In the laboratory, P4O10 shows a formation enthalpy of -2980 kJ/mol.

In the laboratory, CuO (298 K) shows a formation enthalpy of -155.8 kJ/mol.

According to lab measurements, BiOCl (298 K) has a formation enthalpy of -369.35 kJ/mol.

According to lab measurements, TiO2 (P42/mnm, rutile, 298.15 K) has a formation enthalpy of -944.6 kJ/mol.

According to lab measurements, Mo5Si3 (tetragonal) has a formation enthalpy of -309.8 kJ/mol.

In the laboratory, InBr3 (C2/m, 298 K) shows a formation enthalpy of -428.9 kJ/mol.

In the laboratory, CoO (298 K) shows a formation enthalpy of -239.07 kJ/mol.

According to lab measurements, NbC (Fm-3m, NaCl type, 298 K) has a formation enthalpy of -138.9 kJ/mol.